## Ca2ZnGe1.25Si0.75O7 (P21/n setting)
Experimental results
unit cell: a = 9.11 Å, b = 7.9 Å, c = 9.38 Å

## GdN (fcc)
Experimental results
unit cell: a = 4.97 Å

## Cs
Experimental results
unit cell: a = 6.14 Å

## Na1.16K0.90Ca4.08Na3.21Si16O38F2(H2O)4 (fedorite, triclinic, natural mineral)
Experimental results
unit cell: a = 9.66 Å, b = 9.66 Å, c = 12.64 Å